Laboratory data

Task: give the experimental result for Fe (polycrystal, rods, 291 K).
Answer: Young's modulus 210.84 GPa

Q: What Young's modulus has been measured for ZrO2 (tetragonal, 1573 K)?
A: 98.1 GPa.

Task: give the experimental result for Sn (I41/amd, A5).
Answer: Young's modulus 52.96 GPa

Q: What Young's modulus has been measured for Cr?
A: 277 GPa.

Task: give the experimental result for Cu0.951Zn0.049 (polycrystal, α (fcc), nominal composition, converted from wt% Zn).
Answer: Young's modulus 127 GPa

Q: What Young's modulus has been measured for Cu0.7Zn0.3 (70/30 brass)?
A: 100 GPa.

Q: What Young's modulus has been measured for SiC (hexagonal, 293 K)?
A: 471 GPa.

Q: What Young's modulus has been measured for SiO2 (amorphous, 298 K)?
A: 75 GPa.

Q: What Young's modulus has been measured for SN (along perpendicular to b)?
A: 4.8 GPa.

Q: What Young's modulus has been measured for Ca?
A: 19.6 GPa.

Task: give the experimental result for Li0.12Na0.88Ta0.05Nb0.95O3 (ceramic, conventional ceramic).
Answer: Young's modulus 112.9 GPa

Task: give the experimental result for SiO2 (amorphous, film, thermal oxide, 298 K).
Answer: Young's modulus 66 GPa

Q: What Young's modulus has been measured for Si (any direction in a (111) plane, 298 K)?
A: 169 GPa.

Task: give the experimental result for Fe80B20 (amorphous, metallic glass ribbon or wire, 298 K).
Answer: Young's modulus 168 GPa

Q: What Young's modulus has been measured for TaC0.98 (Fm-3m, polycrystal, B1, 298 K)?
A: 567 GPa.

Q: What Young's modulus has been measured for SiC (ceramic, hot-pressed, 773 K)?
A: 400 GPa.

Task: give the experimental result for TiC (ceramic, 293 K).
Answer: Young's modulus 370 GPa

Task: give the experimental result for MgO (Fm-3m, rock salt, 1373 K).
Answer: Young's modulus 275 GPa

Task: give the experimental result for ZrO2 (ceramic, sintered, approximate, 298 K).
Answer: Young's modulus 200 GPa

Q: What Young's modulus has been measured for ZnSe?
A: 67 GPa.

Task: give the experimental result for B4C (rhombohedral).
Answer: Young's modulus 441.3 GPa

Q: What Young's modulus has been measured for Mg (polycrystal, unreinforced magnesium baseline, extruded, 298 K)?
A: 44.1 GPa.

Task: give the experimental result for Cu50Zr50 (amorphous, metallic glass).
Answer: Young's modulus 85 GPa

Q: What Young's modulus has been measured for Al (99.996% purity)?
A: 70.51 GPa.